composition & method & unit cell \\
\hline
La2MgNi9 (R-3m, PuNi3 type) & experiment & a = 5.034 Å, c = 24.276 Å \\
ZnO (P63mc, wurtzite, bulk, unstrained) & experiment & c = 5.207 Å \\
KCa2Nb3O10 (powder, layered perovskite, orthorhombic) & experiment & a = 3.855 Å, b = 3.874 Å, c = 29.444 Å \\
BaSO4 (barite, Pbnm setting) & experiment & a = 7.157 Å, b = 8.884 Å, c = 5.457 Å \\
Fe2O3 (γ, tetragonal spinel superstructure, tetragonal vacancy-ordered cell, c/a = 3) & experiment & a = 8.33 Å \\
Fe2TiO5 (pseudobrookite, Cmcm setting, 293 K) & experiment & a = 3.739 Å, b = 9.795 Å, c = 9.985 Å \\
Pr (hexagonal) & experiment & a = 3.67 Å \\
KSrPO4 (hexagonal) & experiment & a = 10.72 Å \\
LiNH2BH3 (β) & experiment & a = 15.15 Å, b = 7.726 Å, c = 9.274 Å \\
Ni9Sb4 & experiment & a = 8.12 Å, c = 11.41 Å \\
HBr (cubic, molecular centres on fcc lattice, 115 K) & experiment & a = 5.8 Å \\
FeCr2O4 (Fd-3m, chromite (spinel)) & experiment & a = 8.34 Å \\
CsC60 (Fm-3m, fcc rocksalt structure, 473 K) & experiment & a = 14.13 Å \\
InN (P63mc, film, wurtzite, N-polar c-plane film on GaN, in-plane strain -23.18e-4) & experiment & a = 3.53 Å, c = 5.708 Å \\
KAlSi3O8 (orthoclase, natural, Al/Si order index 19%) & experiment & a = 8.562 Å, b = 12.996 Å, c = 7.193 Å \\
K2IrF6 (hexagonal cell) & experiment & a = 5.8 Å, c = 4.63 Å \\